Reported measurements

By experiment, one obtains for Ti a Vickers hardness of 57 kgf/mm².
By experiment, one obtains for SiO2 (amorphous, synthetic quartz glass) a Vickers hardness of 870 kgf/mm².
Measurements on InP (F-43m, sphalerite, square pyramid, H50 load) yield a Vickers hardness of 435 kgf/mm².
By experiment, one obtains for Pt0.95Au0.05 (annealed, 298 K) a Vickers hardness of 90 kgf/mm².
Measurements on Fe0.737Al0.097Si0.166 yield a Vickers hardness of 480 kgf/mm².
By experiment, one obtains for KCl (Fm-3m, rock-salt) a Vickers hardness of 11 kgf/mm².
By experiment, one obtains for Al2O3 (R-3c, α) a Vickers hardness of 3000 kgf/mm².
By experiment, one obtains for CaCO3 (R-3c, calcite, on surface parallel to c axis) a Vickers hardness of 145 kgf/mm².
By experiment, one obtains for MoB2 a Vickers hardness of 1280 kgf/mm².
Measurements on W (polycrystal, 400 g load, rolled and recrystallized) yield a Vickers hardness of 372 kgf/mm².
By experiment, one obtains for Th (polycrystal, fcc, arc-melted ingot, 1075 ppm O) a Vickers hardness of 58 kgf/mm².
By experiment, one obtains for (NiO)0.176(ZnO)0.323(Fe2O3)0.501 (ceramic, high-density sintered) a Vickers hardness of 600 kgf/mm².